Experimental results

- Zn (heat of atomization at 300 K, 300 K): cohesive energy (experimental) 31 kcal/mol